BaAl2Si3O10(H2O)4 (at 589 nm, edingtonite, orthorhombic, natural mineral, Staré Ransko, minor Na, K, Mg, greatest principal value) | experimental | refractive index 1.553
(PbMg0.3333Nb0.6667O3)0.62(PbTiO3)0.38 (at 633 nm, tetragonal, along c, 353 K) | experimental | refractive index 2.61
Ge (amorphous, long-wavelength limit) | experimental | refractive index 4
Na2Fe2Al(PO4)3 (at 589 nm, wyllieite, least principal value) | experimental | refractive index 1.688
SiO2 (at 633 nm, in the basal plane) | experimental | refractive index 1.54
BaB2O4 (R3c, at 1079.5 nm, β, in the basal plane) | experimental | refractive index 1.6542
KCa4Si8O20F(H2O)8 (at 589 nm, apophyllite, least principal value) | experimental | refractive index 1.534
ZnSe (at 8000 nm) | experimental | refractive index 2.41
K2SeO4 (at 589 nm, greatest principal value) | experimental | refractive index 1.5446
Na6Mg(SO4)4 (least principal value) | experimental | refractive index 1.485
Na0.784Ca0.216Al1.216Si2.784O8 (at 589 nm, low plagioclase (oligoclase), middle principal value) | experimental | refractive index 1.5431
SiO2 (amorphous, at 97.2 nm, 298 K) | experimental | refractive index 1.372
S (at 589 nm, native sulfur, biaxial, middle principal value) | experimental | refractive index 2.043
(NH4)2Ca2V10O28(H2O)15 (at 589 nm, least principal value) | experimental | refractive index 1.75
ZnS (at 589.3 nm, birefringent (uniaxial) form, along c) | experimental | refractive index 2.378
Na3ScF6 (P21/c, at 589 nm, β, in the basal plane) | experimental | refractive index 1.368
CaZnF4 (at 589 nm, in the basal plane) | experimental | refractive index 1.465
La(NO3)3(H2O)4 (at 589 nm, least principal value) | experimental | refractive index 1.521
KHo(SO4)2(H2O) (P21/c, at 591 nm, middle principal value, 298 K) | experimental | refractive index 1.575
Ge (at 563.5 nm) | experimental | refractive index 5.283
InP (at 299792 nm, at 1 THz) | experimental | refractive index 3.52
NaF (film, visible) | experimental | refractive index 1.34
SiO2 (at 52219 nm, quartz, along c, 298 K) | experimental | refractive index 2.2502
AlN (film, at 280 nm, on sapphire, dislocation density 3.48e9 cm-2) | experimental | refractive index 2.21
Al2O3 (sapphire, at 3 GHz, in the basal plane, 295 K) | experimental | refractive index 3.056
InP (at 590.4 nm) | experimental | refractive index 3.585
LiNaSiO3 (at 589 nm, orthorhombic, least principal value) | experimental | refractive index 1.552
NaAlSi3O8 (at 589 nm, analbite (triclinic, disordered), least principal value) | experimental | refractive index 1.527
MgSO4(H2O)7 (at 361 nm, greatest principal value, 293 K) | experimental | refractive index 1.4794
Al (at 657 nm) | experimental | refractive index 1.48
Na2CaMg5Si8O22F2 (at 589 nm, least principal value) | experimental | refractive index 1.603
K2PtCl4 (at 589 nm, along c) | experimental | refractive index 1.557